- Ho2SiO4Se (orthorhombic): unit cell (measured) a = 6.01 Å, b = 6.936 Å, c = 10.786 Å
- GaN (film, hexagonal, 1800 nm film on sapphire, compressive in-plane strain): unit cell (measured) a = 3.186 Å, c = 5.187 Å
- Ta1.88Al0.12O4.88 (powder, L-Ta2O5 related, incommensurately modulated, average subcell of incommensurate structure, 300 K): unit cell (measured) a = 6.211 Å, b = 3.645 Å, c = 3.878 Å
- Al2Mg0.5Gd0.5 (P63/mmc): unit cell (measured) a = 5.52 Å